Reported measurements

## Zn(NH3)4Mo(O2)4 (within peroxo ligand, for O-O)
Lab-measured results
bond length: 1.55 Å

## NaClO3 (P213, no libration correction, for Cl-O)
Lab-measured results
bond length: 1.485 Å

## Cs2Mn3S4 (orthorhombic, shortest Mn-Mn contacts, not the Mn-S bond, for Mn-Mn)
Lab-measured results
bond length: 2.68 Å

## Bi (R-3m, α-As type, for Bi-Bi)
Lab-measured results
bond length: 3.07 Å

## NaCrSi2O6 (C2/c, ureyite, non-bridging, synthetic, almost pure, for Si-O)
Lab-measured results
bond length: 1.606 Å

## Zn(N2H4)2Cl2 (C2/m, for Zn-N)
Lab-measured results
bond length: 2.15 Å

## Be (P63/mmc, hcp, for Be-Be, 298 K)
Lab-measured results
bond length: 2.226 Å

## SnO2 (cassiterite, mean of six cation-oxygen distances in octahedral site, for Sn-O)
Lab-measured results
bond length: 2.053 Å

## SrMnF5(H2O) (equatorial F, shortest bond, for Mn-F)
Lab-measured results
bond length: 1.818 Å

## I2Sb2F11 (terminal F, for Sb-F)
Lab-measured results
bond length: 1.85 Å

## Co2P2O7 (P21/c, α, mean over six-coordinated metal site, for Co-O, 298 K)
Lab-measured results
bond length: 2.12 Å

## GdFe2 (amorphous, for Fe-Fe)
Lab-measured results
bond length: 2.54 Å

## BaNiNd2O5 (Immm, shorter of two distances, for Ni-O)
Lab-measured results
bond length: 1.92 Å

## MnO2 (ramsdellite, mean over the six bonds of the octahedral site, for Mn-O)
Lab-measured results
bond length: 1.891 Å

## NaAlSi3O8 (low albite, mean, one tetrahedral Si site, for Si-O)
Lab-measured results
bond length: 1.615 Å

## Yb3Al5O12 (Ia-3d, garnet, octahedral site, for Al-O)
Lab-measured results
bond length: 1.935 Å